Laboratory data

SrWO4 (298 K) | experimental | formation enthalpy -393 kcal/mol
Al(OH)3 (298.15 K) | experimental | formation enthalpy -304 kcal/mol
LiH (298 K) | experimental | formation enthalpy -22.9 kcal/mol
CdSO4 (298 K) | experimental | formation enthalpy -222 kcal/mol
KVCl3 | experimental | formation enthalpy -235.1 kcal/mol
ZrBr2 (298 K) | experimental | formation enthalpy -96.7 kcal/mol
BiO (298 K) | experimental | formation enthalpy -49.5 kcal/mol
NH4F (ZnO type) | experimental | formation enthalpy -111.9 kcal/mol